Experiment gives Ag (in vacuum or inert atmosphere, 1023 K) a mean surface energy of 1.1 J/m².

Experiment gives Ag (at the melting point) a mean surface energy of 1.2 J/m².

Experiments find that Cr (bcc, value for 0 K, 0 K) has a mean surface energy of 2.3 J/m².

Experiment gives Ni (solid-vapor surface) a mean surface energy of 2.3 J/m².

Experiment gives C (graphite, solid-gas interface, 1873 K) a mean surface energy of 0.93 J/m².

Experiments find that Fe (Im-3m, α (bcc)) has a mean surface energy of 2.2 J/m².

Experiment gives NaCl (powder, internal surface energy, not surface free energy, 298 K) a mean surface energy of 0.28 J/m².

Experiments find that Al2O3 (γ (defect spinel)) has a mean surface energy of 1.7 J/m².

Experiments find that Au (average over unspecified orientations, 1273 K) has a mean surface energy of 1.4 J/m².

Experiment gives Ni (polycrystal) a mean surface energy of 2.7 J/m².

Experiments find that Sn (polycrystal) has a mean surface energy of 0.68 J/m².

Experiments find that TiC (solid, in vacuo or inert atmosphere, 1373 K) has a mean surface energy of 1.2 J/m².

Experiments find that Pb (solid-vapor) has a mean surface energy of 0.5 J/m².

Experiment gives Al2O3 (in inert atmosphere, average over orientations, 2123 K) a mean surface energy of 0.91 J/m².

Experiment gives Al2O3 (ceramic, Sn auxiliary liquid, 1623 K) a mean surface energy of 0.95 J/m².

Experiment gives NbC a mean surface energy of 2.4 J/m².

Experiments find that Fe2O3 (maghemite, γ, defect spinel structure) has a mean surface energy of 0.71 J/m².

Experiments find that Pt (measurement temperature uncertain) has a mean surface energy of 2.1 J/m².

Experiments find that Fe (approximate, 300 K) has a mean surface energy of 2.4 J/m².

Experiments find that MgO (298 K) has a mean surface energy of 1.2 J/m².

Experiments find that Au (at unstated elevated temperature) has a mean surface energy of 1.4 J/m².

Experiments find that Al2O3 (in vacuum or inert gas, 2123 K) has a mean surface energy of 0.91 J/m².